Experimental results

- KI (298.15 K): standard entropy (measured) 106 J/(mol K)
- TeBr4 (298 K): standard entropy (measured) 258 J/(mol K)
- NaBr(H2O)2 (P21/c, 298 K): standard entropy (measured) 179 J/(mol K)
- I2Cl6 (triclinic): standard entropy (measured) 334 J/(mol K)
- CuSO4 (rhombic, 298 K): standard entropy (measured) 109 J/(mol K)
- Cd(CN)2: standard entropy (measured) 104 J/(mol K)
- Pu (α): standard entropy (measured) 56 J/(mol K)
- NiBr2 (hexagonal, 298 K): standard entropy (measured) 121 J/(mol K)
- VO2 (II, 298 K): standard entropy (measured) 52 J/(mol K)
- FeBr3 (R-3, trigonal, 298 K): standard entropy (measured) 176 J/(mol K)
- KI (Fm-3m, B1, 298 K): standard entropy (measured) 105 J/(mol K)
- HgO (red, hexagonal, 298 K): standard entropy (measured) 71 J/(mol K)
- K2O (298 K): standard entropy (measured) 94 J/(mol K)
- TlBr (Pm-3m, CsCl type, 298 K): standard entropy (measured) 127 J/(mol K)
- Tl6SI4 (298 K): standard entropy (measured) 672 J/(mol K)
- Al2SiO5 (andalusite, 298 K): standard entropy (measured) 91 J/(mol K)
- AgSbTe2 (298 K): standard entropy (measured) 205 J/(mol K)
- MnSO4 (orthorhombic, 298 K): standard entropy (measured) 112 J/(mol K)
- Mg7Si8O22(OH)2 (Pnma, anthophyllite, 298 K): standard entropy (measured) 535 J/(mol K)
- BaAl2Si2O8 (298 K): standard entropy (measured) 237 J/(mol K)
- EuO (Fm-3m, rock-salt, 298 K): standard entropy (measured) 84 J/(mol K)
- CrN: standard entropy (measured) 38 J/(mol K)
- MgSO4(H2O)7 (epsomite, 298 K): standard entropy (measured) 372 J/(mol K)
- Ca4Al2(SO4)(OH)12(H2O)4.5 (AFm, 298 K): standard entropy (measured) 721 J/(mol K)